composition	Debye temperature (measured) [K]
TmNi2B2C (calorimetric, 1.5 to 400 K)	320
Li (limit as T approaches 0 K)	344